Measured properties

By experiment, one obtains for Cu2Te (low-temperature, hP6, for Cu-Te) a bond length of 2.67 Å.
By experiment, one obtains for KClO3 (for Cl-O) a bond length of 1.46 Å.
Measurements on KHF2 (I4/mcm, KHF2 type, tetragonal, for H-F) yield a bond length of 1.13 Å.
By experiment, one obtains for FeSi (P213, six Fe neighbours, beyond the Si shell, for Fe-Fe) a bond length of 2.75 Å.
Measurements on Al2SiO5 (andalusite, octahedral Al site, two longest bonds, for Al-O) yield a bond length of 2.09 Å.
Measurements on SiO2 (cristobalite, for Si-O) yield a bond length of 1.61 Å.
By experiment, one obtains for Be (Im-3m, β, A2 (bcc), for Be-Be, 1528 K) a bond length of 2.209 Å.
By experiment, one obtains for Nb3Ge (amorphous, film, for Ge-Nb) a bond length of 2.66 Å.
Measurements on Al2O3 (sixfold-coordinated Al, for Al-O) yield a bond length of 1.9 Å.
Measurements on K3Cr(CN)6 (P-1, triclinic, for Cr-C, 4.2 K) yield a bond length of 2.07 Å.
Measurements on TlAg3S2 (Pbcn, linearly coordinated Ag, for Ag-S) yield a bond length of 2.47 Å.
Measurements on CuO (for Cu-O) yield a bond length of 1.95 Å.
By experiment, one obtains for Te (trigonal, within chains, for Te-Te) a bond length of 2.83 Å.
By experiment, one obtains for Sn (body-centered tetragonal, for Sn-Sn, 293 K) a bond length of 3.022 Å.
Measurements on Ni3Sn (P63/mmc, Ni3Sn type, for Ni-Sn) yield a bond length of 2.61 Å.
By experiment, one obtains for Ba2BiInS5 (Cmc21, shortest, for In-S, 293 K) a bond length of 2.447 Å.